Laboratory data

Q: What electron mass has been measured for Sn (gray tin, light electron, 300 K)?
A: 0.024 m_e.

Q: What electron mass has been measured for Si (approximate)?
A: 0.26 m_e.

Task: give the experimental result for GaAs (F-43m, zincblende, density-of-states, 300 K).
Answer: electron mass 0.067 m_e

Q: What electron mass has been measured for Si (Fd-3m, diamond, longitudinal, 300 K)?
A: 0.92 m_e.

Task: give the experimental result for Bi0.871Sb0.129 (6.4e+14 carriers per cm³, cyclotron mass at Fermi level, L-point ellipsoid axis, along C3).
Answer: electron mass 0.037 m_e

Q: What electron mass has been measured for CdTe?
A: 0.095 m_e.

Task: give the experimental result for InP (F-43m, polycrystal, 6e+15 carriers per cm³, zincblende, at 77 and 300 K).
Answer: electron mass 0.077 m_e

Q: What electron mass has been measured for PbTe (Fm-3m, rock salt, density-of-states, per valley, 298 K)?
A: 0.05 m_e.

Q: What electron mass has been measured for Ge (cubic, transverse)?
A: 0.082 m_e.

Task: give the experimental result for Hg0.8025Cd0.1975Te (9.7e+15 carriers per cm³, n-type, degenerate, at the Fermi level, 4.2 K).
Answer: electron mass 0.00966 m_e

Q: What electron mass has been measured for PbS (low temperature, longitudinal)?
A: 0.105 m_e.

Q: What electron mass has been measured for CdSe (4 K)?
A: 0.13 m_e.

Task: give the experimental result for InSb (n-type, band edge).
Answer: electron mass 0.013 m_e

Task: give the experimental result for CdGeAs2 (n-type, band edge, in the basal plane, 4 K).
Answer: electron mass 0.039 m_e

Task: give the experimental result for Ge (n-type, longitudinal).
Answer: electron mass 1.64 m_e

Q: What electron mass has been measured for Hg0.91Mn0.09Te (1.4e+16 carriers per cm³, 192 K)?
A: 0.0032 m_e.